Values from experiment

[experimental] CuGaS2 (background dielectric constant, at 2.5 μm): electronic permittivity = 7
[experimental] CsI (table mostly at 300 K): electronic permittivity = 3
[experimental] Ga2O3 (from n squared): electronic permittivity = 3.7
[experimental] RbF (square of refractive index): electronic permittivity = 1.96
[experimental] ZnSiP2 (I-42d, along c, 300 K): electronic permittivity = 9.68
[experimental] RbF (table mostly at 300 K): electronic permittivity = 1.9
[experimental] ZrSiO4 (zircon, along c): electronic permittivity = 3.8
[experimental] AgI (P63mc, β (wurtzite)): electronic permittivity = 4.2
[experimental] Na0.02Ca0.98Al1.98Si2.02O8 (plagioclase, var. anorthite, at optical frequencies): electronic permittivity = 2.51
[experimental] SiC (film, β, zincblende, film on Si): electronic permittivity = 6.7
[experimental] CdTe (F-43m, zincblende, 300 K): electronic permittivity = 7.2
[experimental] GaN (P63mc, wurtzite, along c, 300 K): electronic permittivity = 5.8
[experimental] ZrO2: electronic permittivity = 4.8
[experimental] Si (optical dielectric constant, empirical): electronic permittivity = 11.7
[experimental] TiO2 (P42/mnm, rutile, square of refractive index, along c): electronic permittivity = 8.4
[experimental] Na0.43Ca0.57Al1.57Si2.43O8 (plagioclase, var. labradorite, at optical frequencies): electronic permittivity = 2.45
[experimental] InAs (optical dielectric constant): electronic permittivity = 12.3
[experimental] CdTe (F-43m, zincblende): electronic permittivity = 7.3
[experimental] KI: electronic permittivity = 2.62
[experimental] CsCl: electronic permittivity = 2.69
[experimental] BeO (P63mc, wurtzite): electronic permittivity = 2.95
[experimental] GaP0.85As0.15 (n below 1e16 cm-3, 300 K): electronic permittivity = 8.86
[experimental] Cu2GeSe3 (298 K): electronic permittivity = 12.6
[experimental] LiF (square of refractive index, labelled sodium D line): electronic permittivity = 1.92